{"formula": "K2CO3 (at 589 nm, monoclinic, lower of two listed indices)", "source": "lab-measured", "refractive index": 1.4}
{"formula": "Gd2(MoO4)3 (at 633 nm, orthorhombic, class mm2, in the basal plane, 300 K)", "source": "lab-measured", "refractive index": 1.8}
{"formula": "GaP (film, near-IR)", "source": "lab-measured", "refractive index": 2.9}
{"formula": "KMgSO4Cl(H2O)3 (at 589 nm, greatest principal value)", "source": "lab-measured", "refractive index": 1.5}
{"formula": "P2O5 (at 589 nm, uniaxial form, along c)", "source": "lab-measured", "refractive index": 1.6}
{"formula": "MgAl2O4 (Fd-3m, at 589 nm, spinel, natural gemstone)", "source": "lab-measured", "refractive index": 1.7}
{"formula": "Pb(UO2)4(PO4)2(OH)4(H2O)7 (Cmcm, at 589 nm, renardite, least principal value)", "source": "lab-measured", "refractive index": 1.7}
{"formula": "SiO2 (amorphous, at 1529.5 nm, synthetic fused silica, 293 K)", "source": "lab-measured", "refractive index": 1.4}
{"formula": "NaFePO4 (at 589 nm, maricite)", "source": "lab-measured", "refractive index": 1.7}
{"formula": "BaF2(HF) (at 589 nm, middle principal value)", "source": "lab-measured", "refractive index": 1.5}
{"formula": "CaMgSi2O6 (at 589 nm, diopside, natural mineral, representative value, greatest principal value)", "source": "lab-measured", "refractive index": 1.7}
{"formula": "MnFe4(PO4)3(OH)5 (Cmcm, at 589 nm, frondelite, natural crystal, Sapucaia, greatest principal value)", "source": "lab-measured", "refractive index": 1.9}
{"formula": "C (film, at 2500 nm, indicative)", "source": "lab-measured", "refractive index": 2.1}
{"formula": "KH2PO4 (at 1100 nm)", "source": "lab-measured", "refractive index": 1.5}
{"formula": "K3Na(SO4)2 (at 589 nm, aphthitalite, along c)", "source": "lab-measured", "refractive index": 1.5}
{"formula": "K2CuCl4(H2O)2 (at 589 nm, mitscherlichite, in the basal plane)", "source": "lab-measured", "refractive index": 1.6}
{"formula": "MgSiO3 (at 589 nm, enstatite, trace Fe, least principal value)", "source": "lab-measured", "refractive index": 1.7}
{"formula": "ZnO (optical frequencies)", "source": "lab-measured", "refractive index": 2.1}
{"formula": "AgGaSe2 (at 5300 nm, along c, 293 K)", "source": "lab-measured", "refractive index": 2.6}
{"formula": "BaNa4Ti2B2Si10O30 (C2/m, at 589 nm, leucosphenite, greatest principal value)", "source": "lab-measured", "refractive index": 1.7}
{"formula": "TiO1.95 (film, at 632.8 nm, ALD at 230 C, annealed at 250 C)", "source": "lab-measured", "refractive index": 2.4}
{"formula": "LiGaO2 (at 2600 nm, least principal value)", "source": "lab-measured", "refractive index": 1.7}
{"formula": "LiTaO3 (at 600 nm, rhombohedral, along c, 298 K)", "source": "lab-measured", "refractive index": 2.2}
{"formula": "NaBr(H2O)2 (at 589 nm, greatest principal value)", "source": "lab-measured", "refractive index": 1.5}